Task: give the experimental result for K8Ca(Si2O5)5 (at 589 nm, middle principal value).
Answer: refractive index 1.548